- Zr: superconducting temperature (experimental) 0.65 K
- CoSi2 (approximate): superconducting temperature (experimental) 1 K
- LaRhP (I41md): superconducting temperature (experimental) 2.5 K
- Nb0.75Zr0.25 (disordered solid solution): superconducting temperature (experimental) 11 K
- YBa0.75Sr1.25Cu3O7 (zero resistance, nominal composition): superconducting temperature (experimental) 80 K
- Nb (purified by electron-beam melting): superconducting temperature (experimental) 9.3 K
- YBa2Cu3O7 (123, oxygen content 7-δ): superconducting temperature (experimental) 90 K
- NbSe2 (P63/mmc, 2H, exfoliated thin crystal on SiO2/Si): superconducting temperature (experimental) 7.1 K
- LiFeAs (P4/nmm, tetragonal): superconducting temperature (experimental) 18 K
- GdBa2Cu3O6.96: superconducting temperature (experimental) 91 K
- LuRh4B4 (LuRh4B4 type, oC108): superconducting temperature (experimental) 6.2 K
- Ti0.9853Fe0.0147 (α^m (martensitic, hexagonal), transition midpoint, quenched from 950 C, phase assumed): superconducting temperature (experimental) 2.3 K
- Mo0.8Re0.2 (bcc): superconducting temperature (experimental) 8.5 K
- HgBa2Ca2Cu3O8 (ambient pressure): superconducting temperature (experimental) 134 K
- NbSe2 (P63/mmc, 2H): superconducting temperature (experimental) 7.1 K
- Mo (crystalline): superconducting temperature (experimental) 0.9 K
- TaC: superconducting temperature (experimental) 9.7 K
- Ge7Ir3: superconducting temperature (experimental) 0.87 K
- V3Si (Pm-3n, A15, highest reported, composition may deviate from 3:1): superconducting temperature (experimental) 17.1 K
- Hg2Ba2Ca2Cu3O10 (Hg-2223, highest reported, nominal oxygen content): superconducting temperature (experimental) 45 K
- NbNi2Ga (Heusler): superconducting temperature (experimental) 1.54 K
- Nb3Au0.7Pt0.3 (Pm-3n, A15, most disordered sample): superconducting temperature (experimental) 9 K
- SrFe1.3Ru0.7As2: superconducting temperature (experimental) 13.5 K
- Ru (hexagonal): superconducting temperature (experimental) 0.5 K